Ga2O3 (β, along [100], 298 K) by measurement -> thermal conductivity 15 W/(m K)
C (Fd-3m, diamond, natural isotope abundance, 298 K) by measurement -> thermal conductivity 2200 W/(m K)
BeO (highest-purity specimen, 1200 K) by measurement -> thermal conductivity 33 W/(m K)
C (diamond, type IIa, 200 K) by measurement -> thermal conductivity 4500 W/(m K)
Si (Fd-3m, 1000 K) by measurement -> thermal conductivity 31 W/(m K)
Be (173 K) by measurement -> thermal conductivity 328 W/(m K)
La2Zr2O7 (pyrochlore, 1373 K) by measurement -> thermal conductivity 1.3 W/(m K)
B (298 K) by measurement -> thermal conductivity 27 W/(m K)
CaSO4(H2O)2 (gypsum, monoclinic, tensor component k11, 298 K) by measurement -> thermal conductivity 2.6 W/(m K)
BeO (P63mc, wurtzite) by measurement -> thermal conductivity 260 W/(m K)
Co0.9Ir0.1Sb2.7As0.3 (Im-3, skutterudite, lattice part) by measurement -> thermal conductivity 2.5 W/(m K)
Al2O3 (approximate value, 298 K) by measurement -> thermal conductivity 37 W/(m K)
Cr (300 K) by measurement -> thermal conductivity 94 W/(m K)
Ag (373 K) by measurement -> thermal conductivity 416 W/(m K)
Fe (solid at the melting point) by measurement -> thermal conductivity 34 W/(m K)
ReSi1.75 (Cm, monoclinic, approximate value, p-type, 298 K) by measurement -> thermal conductivity 6 W/(m K)
Cd (P63/mmc, hcp, 273 K) by measurement -> thermal conductivity 98 W/(m K)
Mg2Al4Si5O18 (cordierite) by measurement -> thermal conductivity 3.2 W/(m K)
GaAs (F-43m, zincblende) by measurement -> thermal conductivity 52 W/(m K)
Cu (conductor-grade copper, 293 K) by measurement -> thermal conductivity 386 W/(m K)
CdGeAs2 (298 K) by measurement -> thermal conductivity 4.2 W/(m K)
B4C (ceramic, rhombohedral, indicative value, 298 K) by measurement -> thermal conductivity 35 W/(m K)
C (amorphous, 1000 K) by measurement -> thermal conductivity 2.5 W/(m K)
SiC (reinforcement particles) by measurement -> thermal conductivity 120 W/(m K)